Measurements on Ti (293 K) yield a density of 4505 kg/m³.

By experiment, one obtains for Al2O3 (R-3c, sapphire, 800 K) a density of 3920 kg/m³.

By experiment, one obtains for Ba(ClO3)2(H2O) (293 K) a density of 3180 kg/m³.

Measurements on W (Im-3m, bcc, 293 K) yield a density of 19300 kg/m³.

Measurements on Ti (at STP) yield a density of 4540 kg/m³.

By experiment, one obtains for W (typical approximate value) a density of 19300 kg/m³.

By experiment, one obtains for Al (A5L conductor grade) a density of 2700 kg/m³.

Measurements on Ta yield a density of 16607 kg/m³.

By experiment, one obtains for H2O (ice, below 0 C) a density of 916.7 kg/m³.

Measurements on Al (373 K) yield a density of 2700 kg/m³.

Measurements on SiC (ceramic, hot pressed) yield a density of 3150 kg/m³.

By experiment, one obtains for Fe (purified) a density of 7800 kg/m³.

By experiment, one obtains for TaB2 (P6/mmm, AlB2 type) a density of 12540 kg/m³.

By experiment, one obtains for Al (300 K) a density of 2688 kg/m³.

Measurements on Au (cast-hammered, average, 298 K) yield a density of 19300 kg/m³.

Measurements on W (100 K) yield a density of 19310 kg/m³.

By experiment, one obtains for SiC (trigonal) a density of 3217 kg/m³.

Measurements on Pb (approximate, 293 K) yield a density of 11300 kg/m³.

By experiment, one obtains for Cr2WO6 (P42/mnm) a density of 6680 kg/m³.

Measurements on H2O (ice, 273 K) yield a density of 917 kg/m³.

Measurements on Th (800 K) yield a density of 11500 kg/m³.

Measurements on Na2Mg(SO4)2(H2O)4 (blodite) yield a density of 2230 kg/m³.

Measurements on Ce (1000 K) yield a density of 6760 kg/m³.

Measurements on Cu (solid at melting point, 1357 K) yield a density of 8382 kg/m³.

Measurements on Cu yield a density of 8890.8 kg/m³.

Measurements on SiO2 (amorphous, fused quartz, 293 K) yield a density of 2210 kg/m³.

By experiment, one obtains for Tb2Si2O7 (P-1, 293 K) a density of 5930 kg/m³.

Measurements on NaCl (halite, mineral cement in sandstone) yield a density of 2150 kg/m³.

By experiment, one obtains for BaSO4 (Pnma, barite) a density of 4490 kg/m³.

Measurements on Pd (1200 K) yield a density of 11570 kg/m³.

By experiment, one obtains for ZnS (Ag-activated scintillator) a density of 4100 kg/m³.

Measurements on ThO2 (700 K) yield a density of 9900 kg/m³.